compound	linear thermal expansion coefficient (measured) [10⁻⁶/K]
UO2 (Fm-3m, fluorite, on heating, 300 to 673 K)	9.07
Se (amorphous, 300 K)	53.9
SrI2 (SrI2-I orthorhombic, along c)	9.24
Cu (800 K)	20.09
LiTaO3 (linear term of polynomial fit, 25 C reference, along c, 298 K)	2.2
Y2(WO4)3 (orthorhombic, mean linear)	-5.92
SiC (P63mc, 6H, along a, 298 K)	3.3
Y (polycrystal, 298 to 1273 K)	10.1
Ge (250 K)	5.32
Eu (298 K)	25.9
Al2O3 (polycrystal, commercial Nextel 610 fibre)	8
CsBSi5O12 (powder, CAS zeolite type, orthorhombic, along a)	4
CdTe (800 K)	5.8
AlN (ceramic, 413 K)	3.6
NH4H2PO4 (in the basal plane)	35
ZnSe (F-43m, zincblende, 300 K)	7
BaGdCo2O6 (double perovskite, oxygen-deficient (O6-delta), high-temperature range, may include chemical expansion, 773 to 1173 K)	16.8
ZnTe (F-43m, zincblende)	8
Al2O3 (FP fibre, supplier's data)	8.5
BN (F-43m, zincblende, 1173 K)	5.6
Cu (close packed cubic, 298 to 1356 K)	22.2
ThSiO4 (I41/amd, zircon structure, 298 to 773 K)	2.5
SiO2 (β-quartz, along a, 873 to 1073 K)	-0.1
Al3.92Cr0.50Si1.58O9.79 (mullite, about 10 wt% Cr2O3, along b, 573 to 1273 K)	5.9